Values from experiment

| composition | diffusion coefficient [cm²/s], measured |
|---|---|
| KBr (from oxidised Al film (Al2O3), annealed in air, for Al, 883 K) | 3.5e-12 |
| Ni0.968Fe2.032O4 (spinel, self-diffusion, in air, for Fe, 1593 K) | 3.7e-11 |